By experiment, one obtains for PbSnS3 (orthorhombic) a unit cell of b = 14.03 Å.
Measurements on LaCo4P9Si3 (Im-3, powder, filled skutterudite) yield a unit cell of a = 7.861 Å.
By experiment, one obtains for Sc2Pd (Fd-3m, Ti2Ni type) a unit cell of a = 12.427 Å.
By experiment, one obtains for Zr3Al (Pm-3m, L1_2) a unit cell of a = 4.373 Å.
By experiment, one obtains for NaMnCl3 (R-3, ilmenite type) a unit cell of a = 6.591 Å, c = 18.627 Å.
By experiment, one obtains for Fe(OH)3 (bernalite) a unit cell of a = 7.544 Å, b = 7.56 Å, c = 7.558 Å.
Measurements on Ag3SbS3 (R3c, pyrargyrite) yield a unit cell of a = 11.03 Å, c = 8.72 Å.
Measurements on NaNd3(GeO4)2(OH)2 (E type, monoclinic, unique axis a) yield a unit cell of a = 5.26 Å, b = 12.249 Å, c = 13.931 Å.
By experiment, one obtains for Ho2S3 (δ) a unit cell of a = 17.5 Å.
Measurements on Ca(BH4)2 (P42/m, β) yield a unit cell of a = 6.947 Å, c = 4.366 Å.
Measurements on SmF3 (powder, YF3 type) yield a unit cell of a = 6.671 Å, b = 7.058 Å, c = 4.403 Å.
By experiment, one obtains for NaFe3Al6(OH)4B3O9(Si6O18) (R3m, schorl) a unit cell of c = 7.15 Å.
Measurements on CuInO2 (R-3m, delafossite) yield a unit cell of a = 3.292 Å, c = 17.388 Å.
By experiment, one obtains for Lu11Ni60C6 (Im-3m, cubic) a unit cell of a = 12.422 Å.
Measurements on CoGa1.5Rh0.5O4 (Fd-3m, spinel, quenched from 1273 K) yield a unit cell of a = 8.391 Å.
By experiment, one obtains for YBa2Cu3O7 (film, orthorhombic, on Si3N4/MgO) a unit cell of a = 3.82 Å, c = 11.66 Å.
Measurements on Pb0.92La0.08Zr0.5684Ti0.4116O3 (ceramic, tetragonal perovskite) yield a unit cell of a = 4.076 Å, c = 4.088 Å.
Measurements on CuTe2I (CuTe2Cl type) yield a unit cell of a = 8.672 Å, b = 4.881 Å, c = 16.493 Å.
By experiment, one obtains for K2RbC60 (Fm-3m, fcc) a unit cell of a = 14.243 Å.
Measurements on CsMnF4 (tetragonal) yield a unit cell of a = 7.944 Å, c = 6.338 Å.
By experiment, one obtains for Sb0.92V1.08O4 (P42/mnm, powder, rutile, average commensurate cell, 60 K) a unit cell of a = 4.607 Å, c = 3.081 Å.
Measurements on Li2O (Fm-3m, fluorite) yield a unit cell of a = 4.61 Å.
By experiment, one obtains for Pr10O18 (triclinic, fluorite-related subcell) a unit cell of a = 5.482 Å, b = 5.482 Å, c = 5.482 Å.
By experiment, one obtains for Bi19.7Co6.2O40 (I23, powder, gamma-Bi2O3 type (bcc), oxygen content nominal, 40-delta with delta undetermined) a unit cell of a = 10.21 Å.